Values from experiment

| formula | Seebeck coefficient [μV/K], experimental |
|---|---|
| Pb (293 K) | -1 |
| TaGe0.5Si1.5 | 17 |